Researchers measured Nb3Al (zero applied field) and found that its superconducting temperature is 18.8 K.
When MgB2 (zero applied field) is measured, the superconducting temperature is 39 K.
When C1.55Y (I-43d, D5c) is measured, the superconducting temperature is 6 K.
Researchers measured CeCu2Si2 and found that its superconducting temperature is 0.65 K.